With a bandgap of about 6.0 eV, potassium chlorate(VII) is an insulator. Nickel chromite is known to have a bandgap of 1.8 eV.